{"formula": "BaSe (cubic, 298 K)", "source": "measured", "unit cell": "a = 6.6 Å"}
{"formula": "Ti3In (P63/mmc, D0_19 (Ni3Sn type), 298 K)", "source": "measured", "unit cell": "a = 5.89 Å"}